Measured properties

composition & method & bulk modulus [GPa] \\
\hline
ZnO (P63mc, wurtzite, Voigt average from measured single-crystal stiffnesses) & experiment & 128 \\